Reported measurements

Experiment gives Mg a thermal conductivity of 173 W/(m K).
Experiment gives Si (n-type, 300 K) a thermal conductivity of 150 W/(m K).
Experiment gives In2O3 (ceramic, approximate value, 298 K) a thermal conductivity of 10 W/(m K).
Experiment gives Yb0.2Lu1.8O3 (ceramic, 121 K) a thermal conductivity of 27 W/(m K).
Experiment gives Al2SiO5 (andalusite, 273 K) a thermal conductivity of 11 W/(m K).
Experiment gives Y2O3 (1000 K) a thermal conductivity of 4.5 W/(m K).
Experiments find that Cu0.581Ni0.419 (composition converted from wt%, 293 K) has a thermal conductivity of 22.6 W/(m K).
Experiments find that LiH (Fm-3m, NaCl type, 373 K) has a thermal conductivity of 10.5 W/(m K).